Values from experiment

Experiments find that ZnTm2S4 (olivine type, along c) has a unit cell of c = 6.281 Å.
Experiment gives Fe3O4 (Fd-3m, magnetite, inverse spinel, Fe:O ratio 0.750) a unit cell of a = 8.394 Å.
Experiments find that Nd2O3 (P-3m1, A-type hexagonal, along c) has a unit cell of c = 6.009 Å.
Experiment gives ZnNi (tetragonally distorted CsCl type) a unit cell of a = 2.747 Å, c = 3.178 Å.
Experiments find that EuIn4 has a unit cell of a = 11.928 Å, b = 5.099 Å, c = 9.865 Å.
Experiments find that Y0.8Ca0.2Ba2Cu3O7 (nominal oxygen content) has a unit cell of a = 3.851 Å, b = 3.862 Å, c = 11.73 Å.
Experiment gives CoBr2(H2O)2 (low-temperature packing arrangement, chains along b, 77 K) a unit cell of a = 14.2 Å, c = 9.04 Å.
Experiments find that Ca5(PO4)2SiO4 (silicocarnotite, Pmcn setting) has a unit cell of c = 6.703 Å.
Experiments find that FeAl2 (triclinic) has a unit cell of a = 4.872 Å, b = 6.459 Å, c = 8.794 Å.
Experiment gives CaFe4O7 (R-3c, hexagonal R-3c, stabilised by up to 2 mol% Me2O3 or MeO2) a unit cell of a = 6.03 Å.
Experiments find that Cu2ZnSiSe4 (orthorhombic, wurtzite-derived) has a unit cell of b = 6.72 Å.
Experiments find that LaOF (cubic) has a unit cell of a = 5.756 Å.
Experiments find that NpF4 (monoclinic) has a unit cell of a = 12.64 Å, b = 10.7 Å, c = 8.36 Å.
Experiment gives Ce37(Fe4B4)33 (P42/n) a unit cell of a = 7.09 Å, c = 129.04 Å.
Experiment gives Ga2O3 (β) a unit cell of b = 3 Å.
Experiment gives Co2VSn (Heusler) a unit cell of a = 5.96 Å.